Experimental results

[experimental] N(SCl)2(AlCl4) (monoclinic): monoclinic angle β = 97.33 °
[experimental] LaS2 (monoclinic): monoclinic angle β = 90 °
[experimental] CaRb2(PO3)4 (P21/n setting): monoclinic angle β = 101.89 °
[experimental] CdV2O6: monoclinic angle β = 103.77 °